Researchers measured Mn5(SiO4)2(OH)2 (at 589 nm, alleghanyite, least principal value) and found that its refractive index is 1.756. When PbS (at 633 nm) is measured, the refractive index is 4.28. Researchers measured NaNO2 (at 532 nm, orthorhombic, middle principal value) and found that its refractive index is 1.4125. Researchers measured Mn3Al2(SiO4)3 (Ia-3d, at 589 nm, spessartine garnet, end-member value) and found that its refractive index is 1.799. Researchers measured As2O3 (P21/c, at 589 nm, claudetite, anisotropic crystal) and found that its refractive index is 1.92. Researchers measured PbO (at 589 nm, litharge, single value) and found that its refractive index is 2.66. When Pb5(PO4)3Cl (at 589 nm, in the basal plane) is measured, the refractive index is 2.058. When Zn2SiO4 (at 589 nm, willemite, least principal value) is measured, the refractive index is 1.691. When Zn3(PO4)2(H2O)4 (at 589 nm, o- form, least principal value) is measured, the refractive index is 1.589. Researchers measured RbCl (at 589 nm, cubic, 298 K) and found that its refractive index is 1.493. When CdSe (beyond 8 um) is measured, the refractive index is 2.42. When GaN (F-43m, zinc blende, infrared) is measured, the refractive index is 2.3.